Experimental results

- Fe (calculated from compressibility, Poisson's ratio and density, elastic): Debye temperature (lab-measured) 467 K
- Li2Pd3B (P4332, calorimetric): Debye temperature (lab-measured) 202 K
- C (Fd-3m, diamond): Debye temperature (lab-measured) 2240 K
- Au (fitted to room-temperature data, calorimetric, 298 K): Debye temperature (lab-measured) 170 K
- Cs (bcc): Debye temperature (lab-measured) 42 K
- Cr (bulk value): Debye temperature (lab-measured) 600 K
- Fe (calorimetric): Debye temperature (lab-measured) 457 K
- H2 (solid, ortho-hydrogen; from measurements near half the Debye temperature): Debye temperature (lab-measured) 105 K
- Mg (P63/mmc, hcp, calorimetric, 0 K): Debye temperature (lab-measured) 396 K
- TiO2 (P42/mnm, rutile, low-temperature limit, helium range, calorimetric): Debye temperature (lab-measured) 758 K
- Al2O3 (hexagonal): Debye temperature (lab-measured) 1030 K
- Er (elastic): Debye temperature (lab-measured) 191 K
- La2O2SO4 (powder, common value for Y, La and Eu compounds, +/-50 K, calorimetric): Debye temperature (lab-measured) 360 K
- Cd (calorimetric): Debye temperature (lab-measured) 160 K
- Co (from low-temperature T^3 term, calorimetric): Debye temperature (lab-measured) 443 K
- Bi (low-temperature value): Debye temperature (lab-measured) 119 K
- Pu0.97Ga0.03 (Fm-3m, δ, elastic): Debye temperature (lab-measured) 115 K
- Nb (bcc, mean value): Debye temperature (lab-measured) 275 K
- Zn (Debye fit to specific heat over the temperature range, calorimetric, 33 to 673 K): Debye temperature (lab-measured) 235 K
- Co (P63/mmc, hcp, calorimetric, 0 K): Debye temperature (lab-measured) 452 K
- Hg (solid, at T about half the Debye temperature, calorimetric): Debye temperature (lab-measured) 100 K
- GaP (F-43m, zincblende): Debye temperature (lab-measured) 456 K
- Sb: Debye temperature (lab-measured) 211 K
- Al (Fm-3m, fcc, diffraction, 298 K): Debye temperature (lab-measured) 387 K
- La (β, at 0 K, calorimetric): Debye temperature (lab-measured) 140 K
- KI (from room-temperature elastic constants, elastic, 298 K): Debye temperature (lab-measured) 132 K
- Ti0.615V0.385 (β (bcc), from measured elastic constants by VRH averaging, elastic): Debye temperature (lab-measured) 340 K
- Xe (solid, low-temperature limit, calorimetric): Debye temperature (lab-measured) 64 K
- Mg (from specific heat near T = half the Debye temperature, calorimetric): Debye temperature (lab-measured) 330 K
- AgInS2 (I-42d, chalcopyrite): Debye temperature (lab-measured) 201 K
- YNi2B2C (calorimetric, 2 to 300 K): Debye temperature (lab-measured) 495 K
- Cu (from compressibility, density and Poisson's ratio, isotropic, elastic): Debye temperature (lab-measured) 329 K